Reported measurements

formula, source, formation enthalpy [kJ/mol]
Pt2Br6, measured, -261
"FeS (pyrrhotite-α, 298 K)", measured, -100
NaBH4 (298 K), measured, -189
K2PtCl4 (tetragonal), measured, -1059
MoO3, measured, -760
PtS2, measured, -120
"CaSO4(H2O)0.5 (β, 298.15 K)", measured, -1573.1
CaTl, measured, -142
"SnO2 (cassiterite, 298 K)", measured, -581
SnTe, measured, -60.67
K2SeO4 (298 K), measured, -1110
"PbS (Fm-3m, B1, 298.15 K)", measured, -98.6
Mg3N2 (298 K), measured, -461.08
"Ag2S (beta, 298 K)", measured, -29.3
"HgS (yellow, 298 K)", measured, -53.6
NaHS (II), measured, -236.4
CoO, measured, -237.9
PbF2 (298 K), measured, -664
"ZnCO3 (R-3c, smithsonite, 298 K)", measured, -812.78
"Ti0.67O0.33 (α, 298 K)", measured, -192
UOFOH(H2O)0.5 (298.15 K), measured, -1576.1
NaO2 (298 K), measured, -260
"Dy2O3 (C-type, 298.15 K)", measured, -1863
AlCl3 (298 K), measured, -705.8